Experimental results

- LiTaO3 (3m, 1-50 kHz, congruent Li/Ta=0.946, along c): static permittivity (lab-measured) 41
- S (at 1 kHz, along b, 298 K): static permittivity (lab-measured) 3.95
- SmAlO3 (ceramic, at microwave frequency): static permittivity (lab-measured) 20
- Ba0.14K0.4Bi0.44TiO3 (ceramic, perovskite, 298 K): static permittivity (lab-measured) 630
- LiH (natural Li): static permittivity (lab-measured) 12.9
- SiO2 (typical rounded value for silica): static permittivity (lab-measured) 4
- Ba4Nd7.467Bi1.867Ti18O54 (ceramic, at microwave frequencies): static permittivity (lab-measured) 94.8
- Ba3ZnTa2O9 (ceramic, perovskite, 1 mol% Mn added, at 11.4 GHz): static permittivity (lab-measured) 30
- Al2O3 (R-3c, sapphire, at 35 GHz, along c, 296 K): static permittivity (lab-measured) 11.582
- I2 (Cmce, orthorhombic, 296 K): static permittivity (lab-measured) 10.3
- GaN (P63mc, wurtzite, anisotropy neglected): static permittivity (lab-measured) 9.7
- CaSO4 (anhydrite, along b): static permittivity (lab-measured) 5.65
- SiO2 (α-quartz, constant stress, along a): static permittivity (lab-measured) 4.58
- GaN (P63mc, wurtzite, in the basal plane): static permittivity (lab-measured) 9.5
- BeO (ceramic, at 1 MHz, 99.5% beryllia, nominal, 298 K): static permittivity (lab-measured) 5.8
- CaLa8Ti9O31 (ceramic, microwave, at 3.65 GHz): static permittivity (lab-measured) 54.9